{"formula": "CaCO3 (calcite)", "source": "experimental", "longitudinal speed of sound [km/s]": 6.6}
{"formula": "Pb5Ge3O11 (along [100])", "source": "experimental", "longitudinal speed of sound [km/s]": 3}
{"formula": "Na0.44Ca0.56Al1.56Si2.44O8 (plagioclase, along [100])", "source": "experimental", "longitudinal speed of sound [km/s]": 6.1}
{"formula": "LiTaO3 (trigonal, Hill average of measured adiabatic single-crystal elastic constants, 298 K)", "source": "experimental", "longitudinal speed of sound [km/s]": 5.8}
{"formula": "CdTiO3 (R-3, polycrystal, ilmenite structure)", "source": "experimental", "longitudinal speed of sound [km/s]": 6.5}
{"formula": "SiO2 (α-quartz, adiabatic, Hill average from single-crystal elastic constants, 298 K)", "source": "experimental", "longitudinal speed of sound [km/s]": 6}
{"formula": "GaSb (F-43m, zincblende, along [001], 300 K)", "source": "experimental", "longitudinal speed of sound [km/s]": 4}
{"formula": "Se70Ge30 (amorphous, glass)", "source": "experimental", "longitudinal speed of sound [km/s]": 2.2}
{"formula": "MgAl5.2O8.8 (Fd-3m, spinel, along [001])", "source": "experimental", "longitudinal speed of sound [km/s]": 9.1}
{"formula": "K (along [100], 4 K)", "source": "experimental", "longitudinal speed of sound [km/s]": 2.2}
{"formula": "Au (bulk (plate) velocity)", "source": "experimental", "longitudinal speed of sound [km/s]": 3.2}
{"formula": "Nb", "source": "experimental", "longitudinal speed of sound [km/s]": 5.1}